With a gap of around 1.4 eV, thallic oxide (Tl2O3) is a semiconductor. For silver oxide, Eg = 1.2 eV.